Laboratory data

composition, source, isomer shift [mm/s]
"LiTaO3 (powder, relative to Ta metal, 6.2 keV 181Ta resonance, for Ta, 298 K)", experimental, -24
"(Ca0.98Na0.03)(Mg0.68Al0.16Fe0.10Ti0.04)(Si1.77Al0.23)O6 (C2/c, powder, diopside, Fe3+, against alpha-Fe, for Fe, 225 K)", experimental, 0.41
"NpF3 (relative to NpO2, for Np, 4.2 K)", experimental, 41
"Fe2O3 (powder, α (hematite), relative to α-Fe; residual phase in ZnO+5 at.% Fe2O3 ball-milled 16 h, for Fe, 298 K)", experimental, 0.38
"BaFe11MnO19 (hexaferrite, 2b site, relative to alpha-Fe, for Fe, 80 K)", experimental, 0.32
"SbI3 (relative to SnO2 (or CaSnO3) source, source also at 80 K, for Sb, 80 K)", experimental, -15.9
"DyCo2Fe2B (2c site, relative to alpha-Fe, for Fe, 85 K)", experimental, -0.014
"Fe3Si (Fm-3m, DO3, relative to alpha-Fe; Fe site with 19.9 T field, for Fe)", experimental, 0.35
"Fe2O3 (α, against bcc Fe, for Fe, 296 K)", experimental, 0.39
"FeS2 (Pa-3, pyrite, relative to alpha-Fe, mineral in coal, for Fe, 298 K)", experimental, 0.26
"CaFe3Si2O8(OH) (ilvaite, relative to iron metal; Fe(III) on A site, for Fe, 190 K)", experimental, 0.3
"Fe2F5(H2O)7 (relative to iron metal; Fe(III) site, Fe(H2O)F5, for Fe, 300 K)", experimental, 0.44